formula	optical gap (measured) [eV]
ZnSe (film, sputtered, 37 nm thick, ellipsometry)	2.56
C (amorphous, film, a-C, dc magnetron sputtered at 10 W)	0.68
WO3 (δ, slightly reduced WO3-x, x < 0.001, quasi-metallic phase)	2.77
ZnO (film, sputtered, O2 flow 5 sccm, annealed 500 C, Tauc plot)	3.31
In2S3 (film, approximate; chemical bath deposited, practically unchanged by annealing at 200-400 C in nitrogen, optical spectrophotometry)	2.3
Fe2O3 (R-3c, film, hematite, hydrothermal nanorod film, diffuse reflectance)	2.1
ZnO (film, Al-doped, RF sputtered from alloy target, highest substrate temperature (250 C), Tauc plot)	3.4
As40S60Ag1 (amorphous, photon energy where absorption coefficient is about 8 cm-1, optical transmission, 298 K)	2.01
ZnTe (film, approximate; annealed electrodeposited Te/Zn layers, strong scattering, optical transmission)	2.1
Si (amorphous, film, annealed; photon energy where absorption coefficient is 100 cm-1, 298 K)	1.33
Si (amorphous, hydrogenated (a-Si:H))	1.8
ZrO2 (powder, monoclinic, crystallite size 32.9 nm, about 4% tetragonal phase, diffuse reflectance)	5.03
ZnO (powder, hydrothermally grown, diffuse reflectance Tauc plot)	3.27
Cu2ZnSnSe4 (film, solar cell absorber, linear extrapolation, quantum efficiency edge)	0.9
TiO2 (Pbca, powder, brookite, diffuse reflectance)	3.26
ZnO (film, 4.7e+20 carriers per cm³, Al-doped 3 wt%, annealed in H2 at 400 C)	3.52